Values from experiment

Measurements on PbZr0.53Ti0.47O3 (film, perovskite, 0.25 um sol-gel film on Pt, fired at 700 C, fine-grained) yield a static permittivity of 800.
By experiment, one obtains for Na0.5K0.5NbO3 (constant stress, along poling, along c) a static permittivity of 400.
By experiment, one obtains for (PbFe0.5Nb0.5O3)0.53(PbFe0.6667W0.3333O3)0.30(PbMg0.3333Nb0.6667O3)0.17(PbTiO3)0.055 (ceramic, perovskite, with 0.2 wt% Mn oxide, 298 K) a static permittivity of 13700.
Measurements on CdSe (P63mc, wurtzite, clamped, in the basal plane) yield a static permittivity of 9.33.
Measurements on BeO (ceramic, at 10 GHz, 99.5% BeO ceramic, 573 K) yield a static permittivity of 6.4.
By experiment, one obtains for AlN (film, effective value for high-frequency thickness-mode transducer, along c) a static permittivity of 8.5.
Measurements on Yb2O3 (polycrystal, 298 K) yield a static permittivity of 12.6.
By experiment, one obtains for CaF2 (at about 100 MHz) a static permittivity of 6.7.
By experiment, one obtains for BaSO4 (barite, at radio frequencies, along b) a static permittivity of 12.31.
By experiment, one obtains for CaF2 (at about 100 Hz) a static permittivity of 6.92.
Measurements on CaDy0.5Nb0.5O3 (ceramic, microwave frequency) yield a static permittivity of 32.
By experiment, one obtains for LiTaO3 a static permittivity of 42.8.
By experiment, one obtains for LiNbO3 (unclamped, in the basal plane) a static permittivity of 78.
By experiment, one obtains for Pb(Mg0.3333Nb0.6667)0.5Ti0.5O3 (film, perovskite, as-deposited sputtered film, possible TiO2 interface layer, 298 K) a static permittivity of 1300.
By experiment, one obtains for PbMn0.0335W0.0165Ti0.48Zr0.47O3 (ceramic, sintered solid solution) a static permittivity of 1260.
Measurements on KH2AsO4 (unclamped, in the basal plane) yield a static permittivity of 53.7.
By experiment, one obtains for Ba2V2O7 (ceramic, at microwave frequency) a static permittivity of 7.
By experiment, one obtains for HgSe (F-43m, zincblende, low frequency) a static permittivity of 25.6.
Measurements on LiTaO3 (in the basal plane) yield a static permittivity of 53.
Measurements on La0.4Ba0.6Ti0.6Yb0.4O3 (ceramic, microwave frequency) yield a static permittivity of 65.
Measurements on KNO3 (293 K) yield a static permittivity of 5.
Measurements on CdSe (P63mc, wurtzite, along c, 300 K) yield a static permittivity of 10.16.
By experiment, one obtains for SiO2 (amorphous, fused quartz, at 1 kHz, 298 K) a static permittivity of 3.8.
Measurements on Zr0.7Zn0.1Ta0.2TiO4 (ceramic, microwave frequency, sintered at 1300 C) yield a static permittivity of 42.5.
By experiment, one obtains for PbTi0.441Zr0.539Cd0.01W0.01O3 (ceramic, poled, along poling axis, constant stress) a static permittivity of 670.
By experiment, one obtains for Ba5.1Sm8.6Ti18O54 (ceramic, microwave frequency) a static permittivity of 85.77.
By experiment, one obtains for CaCO3 (aragonite, along a) a static permittivity of 9.14.
Measurements on KCl (low temperature) yield a static permittivity of 4.49.
Measurements on Se (amorphous, at 1 kHz) yield a static permittivity of 6.7.
By experiment, one obtains for Ba2NaNb5O15 (unclamped, along b) a static permittivity of 228.
By experiment, one obtains for MgO (293 K) a static permittivity of 9.1.
Measurements on NaClO4 (at 1 kHz, 298 K) yield a static permittivity of 5.76.